Values from experiment

## Co3(PO4)2 (sarcopside)
Experimental results
monoclinic angle β: 91.1 °

## Ca2CrO4(IO3)2 (dietzeite)
Experimental results
monoclinic angle β: 106.53 °

## KFe(SO4)2(H2O)2 (krausite)
Experimental results
monoclinic angle β: 102.8 °

## Na2Si2O5 (natrosilite (β), natural)
Experimental results
monoclinic angle β: 104.23 °